Laboratory data

Am0.33NbO3 (La0.33NbO3 type) was studied experimentally, and its unit cell equals c = 7.835 Å.